Measured properties

As measured, RbH2AsO4 (I-42d, KDP structure, along c) is found to have a Vickers hardness of 93 kgf/mm².

As measured, W2C is found to have a Vickers hardness of 1450 kgf/mm².

NiS (millerite, natural mineral, 100 g load, isotropic sections) was studied experimentally, and its Vickers hardness equals 236 kgf/mm².

Cu5FeS4 (bornite, mean value for natural mineral) was studied experimentally, and its Vickers hardness equals 103 kgf/mm².